Experimental results

formula & method & unit cell \\
\hline
Ca2Al(AlSi3O10)(OH)2 (prehnite) & experiment & a = 4.65 Å, b = 5.48 Å, c = 18.49 Å \\
Au0.744Cu0.256 & experiment & a = 4.004 Å \\